CaBaCo4O7 (ferrimagnet) was studied experimentally, and its Curie temperature equals 64 K.
Eu3Fe5O12 (Ia-3d, garnet) was studied experimentally, and its Curie temperature equals 566 K.
As measured, HoAl2 is found to have a Curie temperature of 29 K.
EuS (fcc) was studied experimentally, and its Curie temperature equals 17 K.
As measured, Ni (Fm-3m, fcc) is found to have a Curie temperature of 624 K.
YCo12B6 was studied experimentally, and its Curie temperature equals 148 K.
As measured, La4Ba2Cu2O10 (approximate) is found to have a Curie temperature of 5 K.
As measured, Zn0.57Fe2.43O4 (polycrystal, spinel) is found to have a Curie temperature of 671 K.
CoCr2O4 (spinel) was studied experimentally, and its Curie temperature equals 100 K.